compound & method & Knoop hardness [kgf/mm²] \\
\hline
KCl (along <100>) & experiment & 9.3 \\
Al2O3 (sapphire) & experiment & 1370 \\
C (diamond, natural diamond, 298 K) & experiment & 8000 \\
SiC (moissanite (hexagonal)) & experiment & 3000 \\
TaC (face centered cubic, 273 K) & experiment & 1600 \\
ZnS & experiment & 220 \\
SiC ((111) face, β, 100 g load, polished, parallel to face) & experiment & 2815 \\
TlBr0.457I0.543 (KRS-5) & experiment & 40 \\
ZnS (polycrystal, Irtran 2) & experiment & 355 \\
WC (approximate) & experiment & 1980 \\
SiO2 (normal to optical axis, 100 g load, in the basal plane) & experiment & 790 \\
Si ((110) face, 25 g load) & experiment & 1150 \\
Cu (wire-bonding ball) & experiment & 50 \\
OsSbTe (300 K) & experiment & 196 \\
LiYF4 (scheelite) & experiment & 300 \\
MgO (cubic, 100 g load) & experiment & 800 \\
Mg3Si4O10(OH)2 (talc) & experiment & 20 \\
SiO2 (α-quartz) & experiment & 740 \\
CaF2 (fluorite, 25 g load) & experiment & 163 \\
KBr & experiment & 6.5 \\
CaTiO3 (ceramic) & experiment & 950 \\
NbN & experiment & 1400 \\
TaSi2 (120 g load) & experiment & 1200 \\
BN (cubic, 298 K) & experiment & 4700 \\
ZnS (grade ZnS(m)) & experiment & 160 \\
CaF2 (Irtran 3) & experiment & 200 \\
CdTe (cubic) & experiment & 56 \\
AlN (P63mc, wurtzite, 300 K) & experiment & 1200 \\
(ZnS)0.947(CuGaS2)0.053 (F-43m, zincblende) & experiment & 250 \\
TlBr (500 g load, along [100]) & experiment & 11.9 \\
SiO2 (quartz, average over a range of values) & experiment & 958 \\
HfC (Fm-3m, NaCl type) & experiment & 1790 \\